{"formula": "P4O10 (hexagonal, 298.15 K)", "source": "measured", "heat capacity [J/(mol K)]": 211.71}
{"formula": "Si (listed as n-Si, 300 K)", "source": "measured", "heat capacity [J/(mol K)]": 19.7}